Reported measurements

By experiment, one obtains for ThO2 (Fm-3m, fluorite, 15 ppm metal impurities, 293 K) a unit cell of a = 5.597 Å.
Measurements on NaI (cubic) yield a unit cell of a = 6.433 Å.
By experiment, one obtains for (NH4)2CuBr3 (K2CuCl3 type) a unit cell of a = 13.1 Å, b = 14 Å, c = 4.4 Å.
By experiment, one obtains for YBa2Cu3O7 (oxygen content given only as 7-δ) a unit cell of a = 3.82 Å, b = 3.89 Å, c = 11.67 Å.
By experiment, one obtains for LaTlO3 (hexagonal) a unit cell of a = 3.909 Å, c = 12.365 Å.
Measurements on Tm3Co11B4 (P6/mmm, Ce3Co11B4 type, 298 K) yield a unit cell of c = 9.85 Å.
Measurements on Cu3Fe2SnS6 yield a unit cell of a = 3.85 Å, c = 12.6 Å.
By experiment, one obtains for ErCu0.67Ge1.33 (P6/mmm, AlB2 type) a unit cell of a = 3.98 Å, c = 4.04 Å.
Measurements on BaTiO3 (average lattice constant (pseudocubic), 298 K) yield a unit cell of a = 4.004 Å.
By experiment, one obtains for NaSc(BH4)4 (powder, Cmcm, 298 K) a unit cell of a = 8.17 Å, b = 11.875 Å, c = 9.018 Å.
Measurements on TlBa2Ca2Cu3O9 (P4/mmm, polycrystal, Tl-1223, tetragonal, sol-gel precursor, nominal cation composition, oxygen content not determined) yield a unit cell of a = 3.847 Å, c = 15.92 Å.
By experiment, one obtains for CeO2 (face-centered cubic) a unit cell of a = 5.41 Å.
Measurements on SrTl2O4 (CaFe2O4 type) yield a unit cell of a = 10.041 Å, b = 11.697 Å, c = 3.409 Å.
Measurements on InAs (cubic) yield a unit cell of a = 6.058 Å.
Measurements on Al2Si4N6O2 (β) yield a unit cell of c = 2.956 Å.
Measurements on Ca2SiS4 (orthorhombic) yield a unit cell of b = 8.18 Å.
By experiment, one obtains for Mg3TiB2O8 (warwickite) a unit cell of a = 9.2 Å, b = 9.45 Å, c = 3.01 Å.
By experiment, one obtains for Pr2(SO4)3(H2O)8 (monoclinic) a unit cell of a = 13.69 Å, b = 6.83 Å, c = 18.453 Å.
Measurements on Na3.5Zr2P0.5Si2.5O12 (powder, rhombohedral) yield a unit cell of a = 9.1 Å, c = 22.6 Å.
By experiment, one obtains for AgGaS2 (I-42d, chalcopyrite, 298 K) a unit cell of a = 5.75 Å, c = 10.29 Å.
By experiment, one obtains for DyFe3(BO3)4 (P3121, powder, 11B-enriched, 300 K) a unit cell of a = 9.544 Å, c = 7.568 Å.
By experiment, one obtains for HgAl2Te4 (I-4) a unit cell of a = 6 Å, c = 12.1 Å.
Measurements on Na2Ta3Se6 (powder, KTaS2 type) yield a unit cell of a = 3.458 Å, c = 15.403 Å.
Measurements on Pb10O(PO4)6 (apatite) yield a unit cell of a = 9.84 Å, c = 7.43 Å.
By experiment, one obtains for Fe4N a unit cell of a = 3.795 Å.
Measurements on V0.765Si0.235 (Pm-3n, A15, slightly Si-deficient V3Si, composition approximate) yield a unit cell of a = 4.726 Å.
By experiment, one obtains for EuMn2O5 (298 K) a unit cell of a = 7.37 Å, b = 8.56 Å, c = 5.7 Å.
Measurements on NiAsSe (Pa-3, jolliffeite) yield a unit cell of a = 5.831 Å.
Measurements on ScB12 (Fm-3m, powder, UB12 type) yield a unit cell of a = 7.422 Å.
By experiment, one obtains for LiDy(SO4)2 (P42/mnm, powder, tetragonal) a unit cell of a = 7.597 Å, c = 5.506 Å.
By experiment, one obtains for La0.33NbO3 (tetragonal perovskite) a unit cell of a = 3.91 Å, c = 7.9 Å.
Measurements on FeZr2 (I4/mcm, Al2Cu type) yield a unit cell of a = 6.385 Å, c = 5.596 Å.